Measured properties

CdTe (coherent phonon under femtosecond optical excitation, rounded value) by measurement -> zone-centre LO phonon 170 cm⁻¹
GaN (P63mc, wurtzite, A1) by measurement -> zone-centre LO phonon 744 cm⁻¹
BP (F-43m, zincblende, 298 K) by measurement -> zone-centre LO phonon 828.9 cm⁻¹
CdO (Fm-3m, cubic) by measurement -> zone-centre LO phonon 527 cm⁻¹
SiC (β) by measurement -> zone-centre LO phonon 970 cm⁻¹
GaAs (heavily Si-doped n-type, unscreened LO mode from surface depletion layer, 300 K) by measurement -> zone-centre LO phonon 292 cm⁻¹
BP (film, cubic (c-BP), polycrystalline film on Si, 9 sccm PH3, annealed at 1150 °C, residual stress) by measurement -> zone-centre LO phonon 826 cm⁻¹
Si (Fd-3m, diamond, 300 K) by measurement -> zone-centre LO phonon 519 cm⁻¹
AgI (P63mc, β, wurtzite, A1) by measurement -> zone-centre LO phonon 124 cm⁻¹
GaAs (298 K) by measurement -> zone-centre LO phonon 295 cm⁻¹
AlN (P63mc, wurtzite, E1) by measurement -> zone-centre LO phonon 909.6 cm⁻¹
InP (300 K) by measurement -> zone-centre LO phonon 348 cm⁻¹
GaP0.977N0.023 (film, GaN-like mode, tensile strained layer on GaP, 298 K) by measurement -> zone-centre LO phonon 498.3 cm⁻¹
ZnO (P63mc, wurtzite, E1, 298 K) by measurement -> zone-centre LO phonon 590 cm⁻¹
KI (Fm-3m, NaCl structure, 298 K) by measurement -> zone-centre LO phonon 135 cm⁻¹
EuSe (Fm-3m, cubic, 2 K) by measurement -> zone-centre LO phonon 189 cm⁻¹